Experimental results

composition & method & heat of fusion [kJ/mol] \\
\hline
MgI2 & experiment & 29 \\
Zn (P63/mmc, hcp) & experiment & 7 \\
I2 (orthorhombic) & experiment & 16 \\
NaCN & experiment & 17 \\
Cu & experiment & 13 \\
Bi & experiment & 11 \\
Tl (β) & experiment & 4.1 \\
PbI2 & experiment & 25 \\